Experimental results

PbTe (Fm-3m, altaite, 298 K) by measurement -> elastic constant C12 7.6 GPa
BP (293 K) by measurement -> elastic constant C12 100 GPa
GaSb (300 K) by measurement -> elastic constant C12 40 GPa
Cu (Fm-3m, fcc) by measurement -> elastic constant C12 125 GPa